Reported measurements

compound & method & elastic constant C44 [GPa] \\
\hline
NiO (read from graph) & experiment & 98 \\